Values from experiment

compound & method & unit cell \\
\hline
La2MoO6 (tetragonal) & experiment & a = 4.1 Å, c = 16.02 Å \\
Na0.10WO3 (tetragonal II) & experiment & a = 5.25 Å, c = 3.9 Å \\
CuH (wurtzite) & experiment & a = 2.899 Å, c = 4.623 Å \\
Sr10(P0.99Mn0.01O4)6F2 (P63/m, apatite) & experiment & a = 9.733 Å, c = 7.29 Å \\